- Ar (solid, 0 K): Poisson's ratio (measured) 0.25
- ZrO2 (cubic, 298 K): Poisson's ratio (measured) 0.31
- Mo (Im-3m, bcc, 298 K): Poisson's ratio (measured) 0.31
- Si3N4 (ceramic): Poisson's ratio (measured) 0.21
- Al23O27N5 (ceramic): Poisson's ratio (measured) 0.25
- InP (equals C12/(C11+C12), along [100]): Poisson's ratio (measured) 0.36
- Mg2SiO4 (isotropic average from elastic moduli, 300 K): Poisson's ratio (measured) 0.238
- Ti0.745Al0.255 (P63/mmc, α2-Ti3Al (DO19), 300 K): Poisson's ratio (measured) 0.283